In the laboratory, H2O (ice, 273 K) shows a thermal conductivity of 2.33 W/(m K).
According to lab measurements, KCl (polycrystal, pressed at 8000 atm, 83 K) has a thermal conductivity of 31.4 W/(m K).
According to lab measurements, Cr5B3 (Cr5B3 type) has a thermal conductivity of 15.8 W/(m K).
In the laboratory, Pd (266 to 373 K) shows a thermal conductivity of 71 W/(m K).